Measured properties

Experiments find that ReO2 (orthorhombic) has a density of 11.4 g/cm³. Experiments find that TlPbI3 has a density of 6.39 g/cm³. Experiment gives Pd0.4Rh0.6Te2 (Pa-3, polycrystal, pyrite, prepared at 60 kbar, 1000 C) a density of 8.65 g/cm³. Experiments find that TiP (hexagonal, theoretical density) has a density of 4.27 g/cm³. Experiments find that CaSO3(H2O)0.5 (Pbcn, hannebachite, measured specific gravity) has a density of 2.52 g/cm³. Experiments find that Ni2.16Mn0.84Ga (I4/mmm, powder, tetragonal, X-ray density, 173 K) has a density of 8.26 g/cm³. Experiment gives Mn (cubic (complex), 298 K) a density of 7.43 g/cm³. Experiment gives Na2Cr2O7 (286 K) a density of 2.52 g/cm³.